Reported measurements

composition, source, formation enthalpy [kJ/mol]
MnCl2 (298 K), experimental, -482.3
UO2F2(H2O)3 (298.15 K), experimental, -2534.4
CaSiO3 (298 K), experimental, -1584
NH4(Co(NH3)2(NO2)4) (298.15 K), experimental, -837.6
NbN (298 K), experimental, -246.86
Al2O3(H2O) (298 K), experimental, -1970.7
Mg3Sb2, experimental, -300.1
"Co3Sn2 (NiAs type, 298 K)", experimental, -56.4